{"formula": "Ho", "source": "measured", "work function [eV]": 3.09}